{"formula": "Pb (273 K)", "source": "measured", "electron mean free path [nm]": 6.2}
{"formula": "CoSi2 (film, hot electrons about 0.7 eV above Fermi level, ballistic transport through Si/CoSi2/Si transistor base, 77 K)", "source": "measured", "electron mean free path [nm]": 35}
{"formula": "Fe (film, majority spin, spin-valve back layer, exponential decay length, 298 K)", "source": "measured", "electron mean free path [nm]": 1.5}
{"formula": "Au (film, ballistic, hot electrons at 6 eV, approximate)", "source": "measured", "electron mean free path [nm]": 5}